Measured properties

Experiment gives Zr3Al2 (293 K) a resistivity of 85 μΩ cm. Experiments find that Cu0.805Zn0.195 (polycrystal, 400 K) has a resistivity of 6.2 μΩ cm.